LuRh2 is a metallic conductor, and has no band gap. Ir4Lu5Si10 has no band gap: it is a metal.